Measured properties

When As (R-3m, α, 273 K) is measured, the resistivity is 26 μΩ cm.

Researchers measured Pu (Fddd, γ, face-centered orthorhombic, high-temperature phase) and found that its resistivity is 110 μΩ cm.